| Compound | Band gap (eV) |
|---|---|
| Cs2Au2I6 | 1.31 |
| AuZn3 | 0 |
| U3Au3Sn4 | 0 |
| Cs2Au2Br6 | 1.6 |